Band gap
- VC0.5: 0 eV
- V2GeC: 0 eV